InAs0.06Sb0.94 (film, extrapolated to 0 K from Hall data above 275 K, epilayer on GaAs, intrinsic carrier activation, 0 K) | experimental | band gap 0.2 eV
TiO2 (Pbca, brookite) | experimental | band gap 3.14 eV
TiO2 (tetragonal, in the basal plane, 0 K) | experimental | band gap 3.04 eV
CdS (298 K) | experimental | band gap 2.47 eV
Si (Fd-3m, diamond, indirect, thermal activation energy) | experimental | band gap 1.1 eV
CdS (hexagonal, 300 K) | experimental | band gap 2.49 eV
AlAs | experimental | band gap 2.1 eV
ZnSe | experimental | band gap 2.82 eV
SrBi2Ta2O9 (film) | experimental | band gap 4.1 eV
Fe2O3 (R-3c, hematite, direct) | experimental | band gap 2.2 eV
MoSe2 (2H, indirect) | experimental | band gap 1.1 eV
Cu2O (direct, yellow exciton series limit) | experimental | band gap 2.17 eV